Measured properties

Researchers measured Nb12O29 (ceramic, sintered, 300 K) and found that its resistivity is 4000 μΩ cm. When V (573.2 K) is measured, the resistivity is 40 μΩ cm. Researchers measured Cs (bcc, 298 K) and found that its resistivity is 21 μΩ cm. When Zn (in the basal plane, 273 K) is measured, the resistivity is 5.4 μΩ cm. Researchers measured Ag (293 K) and found that its resistivity is 1.6 μΩ cm. Researchers measured U (ideal, residual resistivity subtracted, 273 K) and found that its resistivity is 24 μΩ cm. When Ba is measured, the resistivity is 35 μΩ cm. Researchers measured Ta (273 K) and found that its resistivity is 12 μΩ cm. When Au (electrical conductivity, 293 K) is measured, the resistivity is 2.4 μΩ cm. Researchers measured Hf (293 K) and found that its resistivity is 36 μΩ cm. Researchers measured Cu0.970Pd0.030 (polycrystal, 293 K) and found that its resistivity is 4.3 μΩ cm. Researchers measured Ti (commercially pure metal, 293 K) and found that its resistivity is 54 μΩ cm. When Fe0.990Ni0.010 (400 K) is measured, the resistivity is 19 μΩ cm. Researchers measured TiN (film, lowest reported, depends on deposition) and found that its resistivity is 20 μΩ cm. When Bi (polycrystal, 293 K) is measured, the resistivity is 120 μΩ cm. When W (773 K) is measured, the resistivity is 18 μΩ cm.